Reported measurements

[experimental] KCl (rocksalt): linear thermal expansion coefficient = 36.5 10⁻⁶/K